Measured properties

composition	unit cell (measured)
CuPb(TeO3)2(H2O) (choloalite)	a = 12.519 Å
YbS1.7 (P-4b2, tetragonal superstructure of Cu2Sb type)	a = 7.573 Å, c = 7.764 Å
UO2(NO3)2(H2O)6	a = 13.15 Å
Bi2O3 (γ, bcc, 298 K)	a = 10.26 Å